Laboratory data

Al2O3 (ceramic, dense, fine-grained, typical value, 1773 K) | experimental | thermal conductivity 6 W/(m K)